Values from experiment

YTa0.9Nb0.1O4 (powder, M' (monoclinic), Eu-activated phosphor, Li2SO4 flux) by measurement -> monoclinic angle β 96.45 °
Cu0.507Pb8.73Sb8.15I1.6S20.0 by measurement -> monoclinic angle β 99.918 °
Na4Sn3F10 by measurement -> monoclinic angle β 91 °
TiS3 (ZrSe3 type, variant B) by measurement -> monoclinic angle β 97.32 °